## CuBr (F-43m, zinc blende, 190 K)
Experimental results
zone-centre LO phonon: 169 cm⁻¹

## GaN (P63mc, wurtzite, A1, 10 K)
Experimental results
zone-centre LO phonon: 739.3 cm⁻¹

## SiC (film, β, zincblende)
Experimental results
zone-centre LO phonon: 973 cm⁻¹

## CdTe (20 K)
Experimental results
zone-centre LO phonon: 169 cm⁻¹

## InN (P63mc, wurtzite, A1)
Experimental results
zone-centre LO phonon: 596 cm⁻¹

## ZnO (P63mc, wurtzite)
Experimental results
zone-centre LO phonon: 591 cm⁻¹

## InAs (F-43m, zincblende, 298 K)
Experimental results
zone-centre LO phonon: 238 cm⁻¹

## KCl (derived from TO frequency and measured dielectric constants)
Experimental results
zone-centre LO phonon: 212 cm⁻¹

## Hg0.8Cd0.2Te (F-43m, zincblende, CdTe-like mode, p-type, not resolved from TO, 77 K)
Experimental results
zone-centre LO phonon: 156 cm⁻¹

## CaF2 (Fm-3m, fluorite, 298 K)
Experimental results
zone-centre LO phonon: 482 cm⁻¹

## MgO (from zero of dielectric function, 950 K)
Experimental results
zone-centre LO phonon: 720 cm⁻¹

## CaO (cubic)
Experimental results
zone-centre LO phonon: 575 cm⁻¹

## ZnO (in the basal plane)
Experimental results
zone-centre LO phonon: 589 cm⁻¹

## InAs (298 K)
Experimental results
zone-centre LO phonon: 241 cm⁻¹

## AlN (298 K)
Experimental results
zone-centre LO phonon: 894 cm⁻¹

## AlN (E1, 298 K)
Experimental results
zone-centre LO phonon: 916 cm⁻¹

## CsBr
Experimental results
zone-centre LO phonon: 114 cm⁻¹

## RbF (Fm-3m, NaCl structure, 80 K)
Experimental results
zone-centre LO phonon: 286 cm⁻¹

## CdSe (hexagonal, A1, along c, 300 K)
Experimental results
zone-centre LO phonon: 210 cm⁻¹

## CaF2
Experimental results
zone-centre LO phonon: 482 cm⁻¹

## ZnS0.816Se0.184 (lower-frequency of two LO modes)
Experimental results
zone-centre LO phonon: 226 cm⁻¹

## ZnS0.81Se0.19 (S-like (ZnS-like) mode of two-mode mixed crystal)
Experimental results
zone-centre LO phonon: 345 cm⁻¹

## BP (zincblende)
Experimental results
zone-centre LO phonon: 829 cm⁻¹

## CdSe (P63mc, wurtzite, E1)
Experimental results
zone-centre LO phonon: 210 cm⁻¹